CdI2 (298 K) was studied experimentally, and its standard entropy equals 40 cal/(mol K).
KAlSi3O8 (adularia, 298 K) was studied experimentally, and its standard entropy equals 52 cal/(mol K).